Reported measurements

According to lab measurements, InSb (direct) has a band gap of 0.16 eV.
According to lab measurements, NiCl2 (charge-transfer gap) has a band gap of 4.7 eV.
According to lab measurements, AlN (wurtzite, direct, T up to about 10 K, 10 K) has a band gap of 6.28 eV.
In the laboratory, Si (amorphous, film, hydrogenated (a-Si:H), approximate typical value) shows a band gap of 1.7 eV.
According to lab measurements, CdS (cubic) has a band gap of 2.48 eV.
In the laboratory, ZnS (F-43m, zincblende, approximate value, 298 K) shows a band gap of 3.7 eV.
In the laboratory, Ba2Ga8GeSe2S14 shows a band gap of 2.65 eV.
In the laboratory, Si (diamond structure) shows a band gap of 1.11 eV.
In the laboratory, AgBr (indirect, 4.2 K) shows a band gap of 2.7 eV.
According to lab measurements, In0.73Ga0.27As0.60P0.40 (direct, lattice-matched to InP) has a band gap of 0.95 eV.
According to lab measurements, GaSe (hexagonal, direct, 300 K) has a band gap of 2.2 eV.
In the laboratory, CuInSe2 (direct, A transition, electroreflectance, 77 K) shows a band gap of 1.04 eV.
According to lab measurements, Ar (fcc, exciton series limit) has a band gap of 14.16 eV.
In the laboratory, Se (amorphous, effective band gap) shows a band gap of 2.2 eV.
According to lab measurements, CdS (P63mc, wurtzite, direct, polarisation average, 298 K) has a band gap of 2.49 eV.
In the laboratory, Bi0.78Sb0.22 (thermal gap, low temperature, resistance vs temperature) shows a band gap of 0.004 eV.
According to lab measurements, BaLi2Be4O6 (P4/ncc, undoped) has a band gap of 3.8 eV.
According to lab measurements, SnO2 (tetragonal, bulk value) has a band gap of 3.6 eV.
According to lab measurements, NaInS2 has a band gap of 2.3 eV.
According to lab measurements, GaAs (F-43m, zincblende) has a band gap of 1.53 eV.
In the laboratory, PbS (Fm-3m, rock-salt, direct, 4 K) shows a band gap of 0.29 eV.
According to lab measurements, GaSe (hexagonal, direct, 300 K) has a band gap of 2.1 eV.
In the laboratory, FeAsS shows a band gap of 0.78 eV.
According to lab measurements, SrO has a band gap of 5.77 eV.